Task: give the experimental result for Cu0.7Zn0.3 (300 K).
Answer: thermal conductivity 120 W/(m K)

Q: What thermal conductivity has been measured for Mg (P63/mmc, 500 K)?
A: 151 W/(m K).

Q: What thermal conductivity has been measured for Al0.5Ga0.5As (298 K)?
A: 9 W/(m K).

Q: What thermal conductivity has been measured for Fe (α, 100 K)?
A: 134 W/(m K).

Q: What thermal conductivity has been measured for TiC (ceramic, 1273 K)?
A: 30 W/(m K).

Q: What thermal conductivity has been measured for MgF2 (along c)?
A: 30 W/(m K).

Q: What thermal conductivity has been measured for ZnGeAs2 (298 K)?
A: 10 W/(m K).

Task: give the experimental result for Mg (673 K).
Answer: thermal conductivity 130 W/(m K)

Q: What thermal conductivity has been measured for Ag (at 0 or 20 C)?
A: 418 W/(m K).

Q: What thermal conductivity has been measured for Pb (solid at its melting point)?
A: 30 W/(m K).

Q: What thermal conductivity has been measured for Zn0.995Ga0.005O (ceramic, high energy wet milled powder, 300 K)?
A: 27 W/(m K).

Q: What thermal conductivity has been measured for KY(WO4)2 (along b, 101 K)?
A: 7.4 W/(m K).

Q: What thermal conductivity has been measured for SiO2 (low cristobalite, 298 K)?
A: 6.2 W/(m K).

Q: What thermal conductivity has been measured for ZnGeAs2?
A: 12 W/(m K).

Task: give the experimental result for Ni0.78Cr0.22 (approximate; composition converted from weight percent, 273 K).
Answer: thermal conductivity 12 W/(m K)

Q: What thermal conductivity has been measured for Ru (total, at twice the Debye temperature)?
A: 100 W/(m K).

Q: What thermal conductivity has been measured for Cu (rounded design value for building materials)?
A: 380 W/(m K).

Q: What thermal conductivity has been measured for TaN?
A: 8.3 W/(m K).

Task: give the experimental result for Cr (293 K).
Answer: thermal conductivity 97 W/(m K)

Q: What thermal conductivity has been measured for K (solid)?
A: 108 W/(m K).

Task: give the experimental result for MoS2 (film, 11 layers, CVD, in the basal plane, 300 K).
Answer: thermal conductivity 52 W/(m K)

Task: give the experimental result for Si (Fd-3m, diamond cubic, 300 K).
Answer: thermal conductivity 130 W/(m K)

Task: give the experimental result for Ti3SiC2 (300 K).
Answer: thermal conductivity 37 W/(m K)

Task: give the experimental result for HfN (typical recommended value, 298 K).
Answer: thermal conductivity 22 W/(m K)